By experiment, one obtains for Ag7AsS6 (billingsleyite) a density of 5.96 g/cm³. Measurements on EuGeS3 (triclinic, X-ray density) yield a density of 4.25 g/cm³. Measurements on Th(SO4)2(H2O)9 (288 to 298 K) yield a density of 2.77 g/cm³. Measurements on LiFe(PO4)(OH) (tavorite, natural mineral, minor Mn) yield a density of 3.29 g/cm³. By experiment, one obtains for Ti0.86Mo0.14 (bcc) a density of 5.3 g/cm³. By experiment, one obtains for Cu0.973Sn0.027 (293 K) a density of 8.8 g/cm³. Measurements on UN (theoretical density) yield a density of 14.3 g/cm³. By experiment, one obtains for CdY4S7 (C2/m, Y5S7 type) a density of 4.28 g/cm³. Measurements on Li (7Li isotope) yield a density of 0.537 g/cm³. By experiment, one obtains for Li2TiO3 (cubic) a density of 3.42 g/cm³. Measurements on FeS2 (Pa-3, pyrite, given as specific gravity) yield a density of 5 g/cm³. Measurements on La2S3 (α (orthorhombic)) yield a density of 5 g/cm³. By experiment, one obtains for Cu (80 K) a density of 9.0171 g/cm³. Measurements on GaDy3S6 (Cmc21, orthorhombic) yield a density of 5.58 g/cm³. By experiment, one obtains for CaF2 (fcc) a density of 3.181 g/cm³. By experiment, one obtains for Na2Ca(CO3)2 (zemkorite, natural, K-bearing) a density of 2.46 g/cm³. By experiment, one obtains for Bi2Te3 (tellurobismuthite, natural mineral, Whitehorn, 0.4% gangue) a density of 7.816 g/cm³. By experiment, one obtains for In2S3 (Fd-3m, cubic) a density of 4.63 g/cm³. By experiment, one obtains for Ag3Mn2Pb4Sb7As4S24 (P21/c, oyonite, X-ray density, ideal formula) a density of 5.275 g/cm³. Measurements on B2F4 (P21/c, monoclinic, calculated from unit cell) yield a density of 1.92 g/cm³. By experiment, one obtains for Po (283 K) a density of 9.27 g/cm³. Measurements on SnO2 (P42/mnm, cassiterite, specific gravity of natural mineral) yield a density of 7 g/cm³. By experiment, one obtains for Fe3B7O13Cl (R3c, trigonal boracite, from X-ray cell, 298 K) a density of 3.576 g/cm³. By experiment, one obtains for (UO2)3(AsO4)2(H2O)12 (troegerite) a density of 3.3 g/cm³.